Measured properties

## (BN)0.968(C2)0.032 (film, hexagonal, excitonic absorption edge, optical absorption Tauc plot)
Experimental results
optical gap: 5.65 eV

## GaN (film, ECR plasma grown on sapphire, highly resistive, inhomogeneous thickness, optical transmission fit)
Experimental results
optical gap: 3.3 eV

## AlN (film, direct, sputtered at 60% nitrogen, Tauc plot, 298 K)
Experimental results
optical gap: 5.63 eV

## TiO2 (amorphous, film, indirect Tauc fit, sol-gel film annealed at 300 C, porous, Tauc plot)
Experimental results
optical gap: 3.55 eV

## CrSi2 (film, indirect transition, Kumar plot)
Experimental results
optical gap: 0.36 eV

## SiO2 (amorphous, film, optical absorption)
Experimental results
optical gap: 8.5 eV

## Si (amorphous, film, CVD at 650 C in H2, Tauc plot)
Experimental results
optical gap: 1.45 eV

## Si0.946H0.054 (amorphous, film, a-Si:H, 5.4 at.% H, approximate value)
Experimental results
optical gap: 1.75 eV

## ZnS (film, direct, chemical bath film annealed in air below 500 C, optical absorption)
Experimental results
optical gap: 3.74 eV

## CdS (film, hexagonal, electrodeposited, as deposited, optical spectra)
Experimental results
optical gap: 2.53 eV

## ZnIn2S4 (powder, direct Tauc plot, solvothermal in ethylene glycol at 180 C, diffuse reflectance)
Experimental results
optical gap: 2.74 eV

## As2S3 (amorphous, absorption energy)
Experimental results
optical gap: 2.5 eV

## In2Te3 (β, absorption, 295 K)
Experimental results
optical gap: 1.0 eV

## CdO (mostly optical values, may exceed electronic gap)
Experimental results
optical gap: 2.1 eV

## InAs (approximate transmission edge)
Experimental results
optical gap: 0.33 eV

## CdO (film, undoped, SILAR-grown)
Experimental results
optical gap: 2.5 eV

## ZnIn2S4 (film, cubic, indirect, hydrothermal nanopyramid film, UV-vis absorption Tauc plot)
Experimental results
optical gap: 2.3 eV

## Ge32Se55Te13 (amorphous, film, optical transmission)
Experimental results
optical gap: 1.33 eV

## SbSBr (E perpendicular to c, at absorption coefficient 500 cm-1, optical absorption, in the basal plane, 292 K)
Experimental results
optical gap: 2.31 eV

## SnS (amorphous, film, indirect, vacuum evaporated)
Experimental results
optical gap: 1.4 eV

## K2La2Ti3O10 (powder, undoped, solid-state reaction)
Experimental results
optical gap: 3.63 eV

## HgGa2S4 (same edge interpreted as direct, 300 K)
Experimental results
optical gap: 2.84 eV

## Si (amorphous, film, hydrogenated a-Si:H, described as direct)
Experimental results
optical gap: 1.6 eV

## ZnO (film, direct, c-axis textured sol-gel film, Tauc plot, 298 K)
Experimental results
optical gap: 3.25 eV